Values from experiment

- SiO2 (quartz, 500 g load, perpendicular to z- and x-cut faces): Knoop hardness (measured) 741 kgf/mm²
- SiC (green crystal, 100 g load): Knoop hardness (measured) 2875 kgf/mm²
- Al2O3 (1000 g load): Knoop hardness (measured) 1370 kgf/mm²
- SiC ((100) face, β, 100 g load, polished, parallel to face): Knoop hardness (measured) 2670 kgf/mm²
- SiC (polycrystal, 100 g load): Knoop hardness (measured) 2500 kgf/mm²
- Y0.99Nd0.01VO4 (I41/amd, zircon, Nd-doped, nominally 1 at%): Knoop hardness (measured) 480 kgf/mm²
- Si3N4: Knoop hardness (measured) 1700 kgf/mm²
- MgAl2O4 (spinel): Knoop hardness (measured) 1140 kgf/mm²
- Y3Al5O12 (Ia-3d, garnet, doped with 1 at.% Nd): Knoop hardness (measured) 1215 kgf/mm²
- SiC (black abrasive grit, 200 g load): Knoop hardness (measured) 2679 kgf/mm²
- CrN: Knoop hardness (measured) 1100 kgf/mm²
- NiAl ((001) face, load-independent value extrapolated from load dependence, along [120]): Knoop hardness (measured) 218.6 kgf/mm²
- SiC (ceramic, hot-pressed, 100 g load, 297 K): Knoop hardness (measured) 2500 kgf/mm²
- TaB2: Knoop hardness (measured) 2100 kgf/mm²
- CrSi2 (P6222, C40, 100 g load): Knoop hardness (measured) 1550 kgf/mm²
- Al2O3 (400 K): Knoop hardness (measured) 1950 kgf/mm²
- Re (P63/mmc, hcp, arc-melted button): Knoop hardness (measured) 135 kgf/mm²
- NaCl (Fm-3m, (100) face, NaCl type, along [100]): Knoop hardness (measured) 17 kgf/mm²
- Mo2C ((10-12) face, 100 g load, long diagonal perpendicular to a1, as-grown, 298 K): Knoop hardness (measured) 1480 kgf/mm²
- Al2O3 (ceramic, sintered): Knoop hardness (measured) 2100 kgf/mm²
- USi3: Knoop hardness (measured) 445 kgf/mm²
- Ge (Fd-3m, diamond, 300 K): Knoop hardness (measured) 780 kgf/mm²
- Cd0.55Mn0.45Te (zincblende): Knoop hardness (measured) 76 kgf/mm²
- SiC (α, 100 g load, approximate): Knoop hardness (measured) 2800 kgf/mm²
- C (Fd-3m, diamond): Knoop hardness (measured) 8820 kgf/mm²
- TiO2 (random orientation, 500 g load): Knoop hardness (measured) 879 kgf/mm²
- Be (film, deposited at 480-550 C, 298 K): Knoop hardness (measured) 215 kgf/mm²
- CaF2: Knoop hardness (measured) 158 kgf/mm²
- MgO (ceramic, typical value): Knoop hardness (measured) 700 kgf/mm²
- ZnTe: Knoop hardness (measured) 82 kgf/mm²
- Ni (Fm-3m, (110) face, fcc, along [001]): Knoop hardness (measured) 115 kgf/mm²
- NaAlSi3O8 (albite): Knoop hardness (measured) 490 kgf/mm²